{"formula": "H2O (ice, 273 K)", "source": "experimental", "heat capacity [J/(mol K)]": 36.96}
{"formula": "Cu (approximate, constant pressure)", "source": "experimental", "heat capacity [J/(mol K)]": 24.8}
{"formula": "Cr3C2 (293 K)", "source": "experimental", "heat capacity [J/(mol K)]": 93.5}
{"formula": "Zr (hexagonal)", "source": "experimental", "heat capacity [J/(mol K)]": 25.5}